Values from experiment

| formula | bond length [Å], experimental |
|---|---|
| AlF3(H2O) (Pm-3m, cubic, for Al-F) | 1.805 |
| BaVS3 (for V-S) | 2.385 |
| ZrI4 (α, shortest of the inequivalent bonds, for Zr-I) | 2.696 |
| Gd (P63/mmc, hcp, for Gd-Gd, 298 K) | 3.573 |
| HoBa2Cu3O7 (Pmmm, orthorhombic, Ba-O(1) bond, for Ba-O) | 2.75 |
| U (bcc, for U-U, 1078 K) | 3.058 |
| Zn(NH3)4Mo(O2)4 (Mo to peroxo oxygen, for Mo-O) | 1.93 |
| Ca2AsO4Cl (Pbcm, spodiosite, shortest, Ca(1)-O(2), for Ca-O) | 2.335 |
| V7S8 (P3221, eliopoulosite, mean of V3 octahedron, natural crystal with minor Ni, Fe, for V-S) | 2.418 |
| Ho (α, hP2, for Ho-Ho, 298 K) | 3.487 |
| NbC (Fm-3m, NaCl type, bulk reference value, for Nb-C) | 2.24 |
| CdS (wurtzite, for Cd-S) | 2.51 |